Laboratory data

- Si ((111) face, intimate contact on vacuum-cleaved surface, with Co): Schottky barrier for electrons (measured) 0.81 eV